WCl4 (298 K) | experimental | formation enthalpy -106 kcal/mol